formula, source, hole mobility [cm²/(V s)]
"InP (Zn-implanted p-type layer, annealed 700 C, sheet hole concentration 2.3e13 cm-2, Hall)", experimental, 72